Reported measurements

Measurements on Li2O (Fm-3m, antifluorite) yield a melting point of 1700 K.

Measurements on Zn (commercially pure) yield a melting point of 693 K.

By experiment, one obtains for TeF6 a melting point of 236 K.

By experiment, one obtains for H2S a melting point of 188 K.

By experiment, one obtains for NbBr5 a melting point of 538 K.

Measurements on LiAl yield a melting point of 993 K.

Measurements on N2F4 (solid) yield a melting point of 112 K.

By experiment, one obtains for SiO2 (β cristobalite) a melting point of 2000 K.

Measurements on Gd (cubic) yield a melting point of 1580 K.

Measurements on KF (Fm-3m, NaCl structure) yield a melting point of 1120 K.

Measurements on SiO2 yield a melting point of 1940 K.

By experiment, one obtains for Ni (freezing point, IPTS-68 scale) a melting point of 1730 K.

By experiment, one obtains for Cu2HgSnS4 a melting point of 1120 K.

By experiment, one obtains for Ga2O3 (β, monoclinic) a melting point of 2070 K.

By experiment, one obtains for Be2SiO4 (incongruent) a melting point of 1830 K.

Measurements on CuGe2P3 (F-43m, E1, F-43m) yield a melting point of 1110 K.

By experiment, one obtains for BaSn3 a melting point of 973 K.

By experiment, one obtains for W a melting point of 3680 K.

Measurements on P4O10 (I, triple point, 570 mm Hg) yield a melting point of 845 K.

Measurements on Zn2SiO4 yield a melting point of 1780 K.

By experiment, one obtains for CdAu (bcc) a melting point of 900 K.

By experiment, one obtains for P (Hittorf (violet), monoclinic) a melting point of 893 K.

By experiment, one obtains for Ni3Ga (Pm-3m, L12) a melting point of 1520 K.

By experiment, one obtains for Al2O3 a melting point of 2320 K.